Ga₄B₂O₉ is a wide-gap material with a bandgap of around 4.46 eV. How wide is the bandgap in Ga0.6In0.4Sb? It's 0.4 eV.